| formula | unit cell, experimental |
|---|---|
| RuP4 (r (CdP4 type), 298 K) | a = 4.686 Å, b = 4.678 Å, c = 7.102 Å |
| LiBi3O4Cl2 (I4/mmm, LiBi3O4Cl2 type) | a = 3.848 Å, c = 12.05 Å |
| Pb2Cs3(P4O12)(PO3)3 | a = 6.808 Å, b = 7.875 Å, c = 22.12 Å |
| Ca3SiO5 (R-3m, hatrurite, 1273 K) | a = 7.15 Å, c = 25.56 Å |
| Mg2SiO4 (beta-phase) | a = 5.698 Å, b = 11.438 Å, c = 8.257 Å |
| Mn0.75Zn0.25S (Fm-3m, rock-salt, prepared at 80 kbar and 1000 C) | a = 5.196 Å |
| H2O2 (P41212, tetragonal) | a = 4.06 Å, c = 8 Å |
| Pd (fcc) | a = 3.89 Å |
| AgNiF3 (Pm-3m, cubic perovskite) | a = 3.936 Å |
| Al3Zr4 (Al3Zr4 type (hP7)) | a = 5.433 Å, c = 5.39 Å |
| Ba(UO2)2(PO4)2(H2O)6 (meta-uranocircite II, monoclinic, synthetic) | a = 9.855 Å, b = 9.756 Å, c = 16.84 Å |
| Ce2O2S (P-3m1, A-type rare earth oxide) | a = 4.004 Å, c = 6.872 Å |
| TiC (Fm-3m, NaCl (B1) type, stoichiometric composition) | a = 4.329 Å |
| NaSnS2 | a = 3.69 Å |
| Sr2SnO4 (orthorhombic layered perovskite-related, Pbnb setting) | a = 5.735 Å, b = 12.587 Å, c = 5.728 Å |
| YBa2Cu2.78Al0.22O7 (nominal O7, oxygen content not determined) | a = 3.854 Å, b = 3.861 Å, c = 11.672 Å |